Reported measurements

| compound | core-level binding energy [eV], measured |
|---|---|
| KCl (2p3/2, for Cl) | 198 |